Measurements on Pd (older Pb reference scale, 100 K) yield a Seebeck coefficient of 2 μV/K.
By experiment, one obtains for La (solid at the melting point) a Seebeck coefficient of -7.4 μV/K.
By experiment, one obtains for Cu2GeTe3 (metallic, 298 K) a Seebeck coefficient of 13 μV/K.
Measurements on Bi2Te3 (polycrystal, 5.5e+19 carriers per cm³, p-type, 47.2 wt% Te, 293 K) yield a Seebeck coefficient of 113 μV/K.